Ag5Cd8 is a metal ($E_g$ = 0 eV).

What is the band gap of Ag2BaGeSe4? It is about 1.57 eV.